compound & method & refractive index \\
\hline
GaAs (at 1000 nm) & experiment & 3.5 \\
Pt (at 540 nm, 298 K) & experiment & 2.1 \\
Ca(IO3)2(H2O)6 (at 1060 nm, along c, 298 K) & experiment & 1.7 \\
NaF (Fm-3m, rocksalt) & experiment & 1.3 \\
SiO2 (at 589 nm, coesite, mean index) & experiment & 1.6 \\
BaGe19O39 (at 589 nm, quartz-like, least principal value) & experiment & 1.7 \\
Ca0.835Mg0.67Al10.33O17 (β''-alumina, along c) & experiment & 1.7 \\
GaP (at 90990 nm) & experiment & 3.4 \\